[experimental] CrB2: Néel temperature = 85 K
[experimental] HoFeO3 (perovskite, Fe sublattice ordering, slightly canted): Néel temperature = 643 K
[experimental] FeO (Fm-3m, NaCl type): Néel temperature = 188 K
[experimental] DyOCl: Néel temperature = 9 K
[experimental] Ho (onset of screw structure): Néel temperature = 133 K
[experimental] FeOOH (akaganéite (β)): Néel temperature = 295 K
[experimental] PuRh3 (Pm-3m, AuCu3 type): Néel temperature = 6.6 K
[experimental] CeRuSiH (upper of two antiferromagnetic transitions): Néel temperature = 7.5 K
[experimental] Mn3ZnN (antiperovskite, approximate): Néel temperature = 170 K
[experimental] ErNiAl: Néel temperature = 5.6 K
[experimental] TbCoO3 (Pnma, GdFeO3-type orthorhombic perovskite): Néel temperature = 3.3 K
[experimental] Ho0.84Th0.16 (P63/mmc, hcp, onset of helical order): Néel temperature = 72 K